composition	unit cell (experimental)
MgPtF6 (R-3, LiSbF6 type)	a = 5 Å, c = 13.59 Å
Ba0.5Sr0.5TiO3 (ceramic, cubic, 298 K)	a = 3.951 Å
Ti0.9V0.1C0.4H0.95 (fcc)	a = 4.296 Å
NaCl	a = 5.643 Å